Experimental results

Ge (donor, for Au) | lab-measured | defect level below the conduction band 0.7 eV
Si (donor, interstitial, ion-implanted, annealed 720 C, for Na) | lab-measured | defect level below the conduction band 0.032 eV
CdTe (shallow donor, for In) | lab-measured | defect level below the conduction band 0.01 eV
GaN (donor, electron-irradiated n-type, for N vacancy) | lab-measured | defect level below the conduction band 0.06 eV